Experimental results

- BaTiO3 (ferroelectric perovskite, light polarised perpendicular to c, in the basal plane, 298 K): optical gap (measured) 3.27 eV
- WS2 (two-dimensional (atomically thin) crystal, not bulk): optical gap (measured) 2.1 eV